Researchers measured MgCO3 (R-3c, magnesite) and found that its unit cell is a = 4.663 Å, c = 15.015 Å.
Researchers measured Mn2SnO4 (Fd-3m, spinel) and found that its unit cell is a = 8.88 Å.
Researchers measured NiSb2 (marcasite, 298 K) and found that its unit cell is c = 3.84 Å.
Researchers measured TmNiSn2 (LuNiSn2 type) and found that its unit cell is a = 15.979 Å, b = 4.382 Å, c = 14.409 Å.
When InFeZnO4 (R-3m, (1,1)-type) is measured, the unit cell is a = 3.321 Å.
When YbTm2S4 (orthorhombic Yb3S4 type) is measured, the unit cell is a = 12.85 Å, b = 13 Å, c = 3.86 Å.
Researchers measured CdO (298 K) and found that its unit cell is a = 4.694 Å.
When Cd2Re2O7 (α-pyrochlore) is measured, the unit cell is a = 10.223 Å.
When NH4MnF3 (Pm-3m, cubic perovskite, 298 K) is measured, the unit cell is a = 4.25 Å.
Researchers measured Sn0.3Mn0.7Te (Fm-3m, rocksalt, approximate value) and found that its unit cell is a = 6 Å.
Researchers measured CuGaS1.5Se0.5 (chalcopyrite) and found that its unit cell is a = 5.412 Å, c = 10.599 Å.
Researchers measured RhSb (B31) and found that its unit cell is a = 6.32 Å, b = 5.94 Å, c = 3.87 Å.
When Al2CuO4 (Fd-3m, cubic spinel, 298 K) is measured, the unit cell is a = 8.086 Å.
Researchers measured SrFe0.975S0.025O3 (powder, cubic, oxygen-deficient (3-delta, delta unspecified), heated in O2) and found that its unit cell is a = 3.864 Å.
When CaWO4 (scheelite) is measured, the unit cell is a = 5.243 Å, c = 11.376 Å.
Researchers measured Rb3BP2 and found that its unit cell is a = 9.533 Å, b = 9.229 Å, c = 9.418 Å.
Researchers measured NOBF4 (orthorhombic) and found that its unit cell is a = 6.98 Å, b = 8.91 Å, c = 5.68 Å.
Researchers measured Pb3(PS4)I1.75Te0.625 (R-3) and found that its unit cell is a = 9.488 Å, c = 46.189 Å.
When NaLuF4 (P-6, hexagonal, low-temperature) is measured, the unit cell is a = 5.912 Å, c = 3.458 Å.
Researchers measured Ag3Pb2Sb3S8 (cubic) and found that its unit cell is a = 5.76 Å.
Researchers measured Mg6Al2(OH)16CO3(H2O)4 and found that its unit cell is a = 6.13 Å, c = 15.37 Å.
When La2CuO4 (orthorhombic distorted K2NiF4 type) is measured, the unit cell is a = 5.363 Å.
When MnFe2O4 (Fd-3m, spinel) is measured, the unit cell is a = 8.521 Å.
When UIrGa (P-62m, Fe2P type, along a) is measured, the unit cell is a = 7.033 Å.